formula, source, resistivity [μΩ cm]
"Ga (along a, 273 K)", measured, 50.5
"Cu (pure, annealed, 123 K)", measured, 0.567
"Co3S4 (Fd-3m, spinel, 298 K)", measured, 300
Mo (273 K), measured, 4.96
Na (273 K), measured, 4.2
TiC (298 K), measured, 52.356
"TiN (film, as-deposited sputtered film)", measured, 38
"Bi (α, 293 K)", measured, 116
"Au (film, sputtered film, 100 nm thick, 300 K)", measured, 5.5
Mg (291 K), measured, 4.33
TaN (hcp), measured, 128
"C (polycrystal, graphite, conductivity, highly oriented pyrolytic graphite, in the basal plane, 298 K)", measured, 43.5
Ru (273 K), measured, 6.7
Mg (293 K), measured, 4.24
"Ag (ideal pure strain-free limit, residual resistivity subtracted, 273 K)", measured, 1.52
Ni60Zr40 (amorphous), measured, 175
"Fe (Im-3m, bcc, 293 K)", measured, 10.1
TiSi2 (1773 K), measured, 150
"WC (P-6m2, hexagonal Bh (WC type))", measured, 19
Fe (1273 K), measured, 116
"Re (hexagonal, 293 K)", measured, 19.1
"Cu (fcc, 293 K)", measured, 1.72
"MoTe2 (β, electrical conductivity, 298 K)", measured, 1000
NiSi (298 K), measured, 29